Eu3Fe5O12 (Ia-3d, garnet, 0 K) | experimental | saturation moment per atom 0.14 μB
LaCoO3 (film, epitaxial film under tensile strain) | experimental | saturation moment per atom 0.14 μB
Ni (Fm-3m, A1) | experimental | saturation moment per atom 0.58 μB
Fe3O4 (inverse spinel, from spontaneous magnetisation, T approaching 0 K, 0 K) | experimental | saturation moment per atom 0.59 μB